Measured properties

By experiment, one obtains for Ba2Zn2Fe28O46 (X-type hexaferrite) a Curie temperature of 704 K.
By experiment, one obtains for Fe1.6Ge0.2Cu1.2O4 (approximate) a Curie temperature of 700 K.
Measurements on La0.7Sr0.25Na0.05Mn0.85Cu0.15O3 (rhombohedral) yield a Curie temperature of 274 K.
By experiment, one obtains for La0.5Dy0.2Ba0.3MnO3 (perovskite, apparent transition, low saturation magnetization, phase separated) a Curie temperature of 180 K.
Measurements on Gd65Co35 (amorphous, foil) yield a Curie temperature of 170 K.
By experiment, one obtains for Ni52.2Mn34.3In13.5 (polycrystal, martensite, melt-spun ribbon, martensite phase) a Curie temperature of 257 K.
By experiment, one obtains for Fe78Si9B13 (amorphous, 25 um thick) a Curie temperature of 688 K.
By experiment, one obtains for PbFe12O19 a Curie temperature of 725 K.
Measurements on USbSe (P4/nmm, PbFCl type) yield a Curie temperature of 125 K.
By experiment, one obtains for GdCo5 (P6/mmm, CaCu5 type) a Curie temperature of 1014 K.
By experiment, one obtains for ErPt2 a Curie temperature of 4.2 K.
By experiment, one obtains for CrFeCoNiPd (approximate value) a Curie temperature of 200 K.
Measurements on Ni0.975V0.025 yield a Curie temperature of 543 K.
By experiment, one obtains for La0.7Ba0.3MnO3 a Curie temperature of 336 K.
Measurements on Dy0.4Er0.6Al2 (in a field of 19 kOe) yield a Curie temperature of 39 K.
By experiment, one obtains for SmCo1.4Cu3.6 (annealed 1020 C, 10 min) a Curie temperature of 225 K.